Laboratory data

| formula | refractive index, measured |
|---|---|
| CaSiO3 (P-1, at 589 nm, wollastonite, greatest principal value) | 1.634 |
| Dy2O3 (at 589 nm, cubic, 298 K) | 1.9757 |
| Na3Mg(PO4)(CO3) (at 589 nm, bradleyite, least principal value) | 1.49 |
| Mn7(AsO4)2(OH)8 (at 589 nm, least principal value) | 1.755 |
| SrAl12O19 (at 589 nm, along c) | 1.694 |
| Al2(SO4)3(H2O)18 (at 589 nm, least principal value, 293 K) | 1.474 |
| InSb (F-43m, at 7000 nm, zinc blende, close to the bandgap wavelength) | 4.2 |
| NaNO2 (at 589 nm, least principal value) | 1.354 |
| Pt(NH3)2(NO2)2 (at 589 nm, middle principal value) | 1.779 |
| CaF2 (Fm-3m, at 190 nm, fluorite, relative to air, 293 K) | 1.505 |
| MgAlBO4 (at 589 nm, sinhalite, natural mineral, middle principal value) | 1.697 |
| Ce2(SO4)3(H2O)4 (P21/c, at 589 nm, monoclinic, least principal value) | 1.605 |
| KZr2(PO4)3 (R-3c, at 589 nm, kosnarite, along c) | 1.682 |
| SnO2 (at 589 nm, cassiterite, along c) | 2.0972 |
| YAlO3 (at 589 nm) | 1.938 |
| BaPt(CN)4(H2O)4 (at 589 nm, middle principal value) | 1.6745 |
| Al2SiO4F2 (at 589 nm, topaz, least principal value) | 1.61 |
| BP (long-wavelength electronic limit n_inf, extrapolated) | 2.78 |
| KAlSi3O8 (at 589 nm, microcline, mean index) | 1.52 |
| Ca3Al2O6(H2O)18 (at 589 nm, middle principal value) | 1.489 |
| CuPbSO4(OH)2 (at 589 nm, middle principal value) | 1.838 |
| Fe2TiO5 (at 671 nm, greatest principal value) | 2.42 |
| TiO2 (at 760 nm) | 2.49 |
| LiF (at 435.8 nm) | 1.397 |
| Cu3(CO3)2(OH)2 (P21/c, at 589 nm, azurite, middle principal value) | 1.755 |
| Na2BeSi2O6 (at 589 nm, chkalovite, greatest principal value) | 1.549 |
| ZrO2 (cubic) | 2.16 |
| H2O (ice, visible wavelengths, approximate) | 1.3 |
| CdTe (F-43m, at 600 nm, zinc blende, 300 K) | 2.89 |
| TlFe(SO4)2(H2O)12 (at 431 nm, alum, 288 to 290 K) | 1.5411 |
| Na3Mn(PO4)(CO3) (P21/m, at 589 nm, sidorenkite, least principal value) | 1.521 |
| NaBSi3O8 (at 589 nm, reedmergnerite, least principal value) | 1.554 |